Experimental results

Q: What heat of fusion has been measured for SnBr4 (rhombic)?
A: 12.55 kJ/mol.

Task: give the experimental result for BeCl2.
Answer: heat of fusion 8.66 kJ/mol

Task: give the experimental result for Ni (99.98% pure).
Answer: heat of fusion 16.9 kJ/mol

Q: What heat of fusion has been measured for Li2B4O7?
A: 120 kJ/mol.

Q: What heat of fusion has been measured for Na?
A: 2.601 kJ/mol.

Task: give the experimental result for Te.
Answer: heat of fusion 17.376 kJ/mol

Task: give the experimental result for FeBr2.
Answer: heat of fusion 51.9 kJ/mol

Task: give the experimental result for Rb.
Answer: heat of fusion 2.22 kJ/mol

Task: give the experimental result for Pu (Im-3m, ε, bcc).
Answer: heat of fusion 2.825 kJ/mol

Task: give the experimental result for Sn.
Answer: heat of fusion 7.173 kJ/mol

Task: give the experimental result for NbCl5.
Answer: heat of fusion 35.15 kJ/mol

Task: give the experimental result for Re2O7 (orthorhombic).
Answer: heat of fusion 64.02 kJ/mol

Q: What heat of fusion has been measured for Na2Ti2O5 (orthorhombic)?
A: 109.8 kJ/mol.

Task: give the experimental result for Pr (β).
Answer: heat of fusion 6.89 kJ/mol

Task: give the experimental result for GeO2.
Answer: heat of fusion 17.2 kJ/mol

Q: What heat of fusion has been measured for H3PO2?
A: 9.7 kJ/mol.